Measured properties

- Nb2O5 (film, ion-assisted film on K9 glass): refractive index (experimental) 2.18
- InP (at 1300 nm): refractive index (experimental) 3.21